Values from experiment

composition & method & Schottky barrier for electrons [eV] \\
\hline
GaP (n-type, chemically etched surface, with Cu, 300 K) & experiment & 1.32 \\
GaAs ((-1-1-1) face, n-type, contact grown at about 600 C, approximate, with Sc0.32Er0.68As) & experiment & 0.63 \\
GaP (n-type, chemically etched surface, with Al, 300 K) & experiment & 1.05 \\
Si (n-type, with Ti) & experiment & 0.48 \\
SiC (P63mc, (000-1) face, 4H, n-type, with Au) & experiment & 2.1 \\
GaAs (n-type; average where reported values spread, with Ru, 300 K) & experiment & 0.87 \\
GaAs (n-type, CE surface, with Pt, 300 K) & experiment & 0.93 \\
GaN (n-type, reactively sputtered nickel nitride contact, with NiN) & experiment & 1.2 \\
Si (n-type, with Mo) & experiment & 0.6 \\
Si ((100) face, n-type Si, polycrystalline metal, with Re) & experiment & 0.77 \\
GaAs (2e+17 carriers per cm³, electrodeposited epitaxial Co, same for (001), (011) and (111)B, with Co, 298 K) & experiment & 0.76 \\
Si (chemically prepared surface, with Au, 298 K) & experiment & 0.79 \\
Si (chemically prepared surface, with W, 300 K) & experiment & 0.65 \\
GaP (n-type, with Pt) & experiment & 1.52 \\
PbO (n-type, with Pb, 300 K) & experiment & 0.95 \\
Si (n-type, typical value, with Cu) & experiment & 0.58 \\
SnO2 (with Ag, 298 K) & experiment & 0.65 \\
ZnS (n-type; average where reported values spread, with Au, 300 K) & experiment & 2.2 \\
Si ((111) face, n-type, with Pd) & experiment & 0.72 \\
SrTiO3 (Nb-doped, n-type, with SrRuO3) & experiment & 1.2 \\
ZnO ((11-20) face, as-grown surface, with Ag) & experiment & 0.89 \\
MoTe2 (9 nm thick flake, with Ni) & experiment & 0.35 \\
SiO2 (amorphous, film, with Au) & experiment & 4.2 \\
SiC (P63mc, (0001) face, 6H, n-type, Si-face, as-deposited contact, with Ni) & experiment & 1.24 \\
GaAs ((100) face, n-type, AC surface, with Au, 300 K) & experiment & 0.94 \\
ZnO (n-type, highest reported value, with Pd, 300 K) & experiment & 0.68 \\
GaAs (n-type, amorphous alloy contact, annealed 350 C 48 h, with Ir56Ta44) & experiment & 0.76 \\
GaAs ((100) face, n-type, with Dy) & experiment & 0.85 \\
SiO2 (amorphous, film, with Cu) & experiment & 3.75 \\
Si (n-type, 5e16 cm-3 donors, approximate, with Al) & experiment & 0.6 \\
GaAs (film, 1e+16 carriers per cm³, MOCVD-grown GaAs, metal deposited in UHV, with Cd) & experiment & 0.82 \\
Si (5e+16 carriers per cm³, n-type, no sputter cleaning before Nb deposition, with Nb) & experiment & 0.57 \\